Experimental results

- FeF2 (rutile type, four of the six M-X bonds, for Fe-F): bond length (lab-measured) 2.118 Å
- Sb2Te3 (R-3m, tetradymite type, Sb to outer-layer Te1, for Sb-Te): bond length (lab-measured) 3.03 Å
- Nd2Se3 (I-43d, Th3P4 type, for Nd-Se): bond length (lab-measured) 3.052 Å
- Sn (white tin, tetragonal, for Sn-Sn): bond length (lab-measured) 3.016 Å